Experimental results

CoPt3 (Pm-3m, L1_2 ordered, bulk, chemically ordered, for Pt) by measurement -> ordered moment 0.26 μB
RbFeBr3 (P63cm, powder, triangular model, all Fe moments equal; collinear model fits equally well, for Fe, 1.7 K) by measurement -> ordered moment 2.2 μB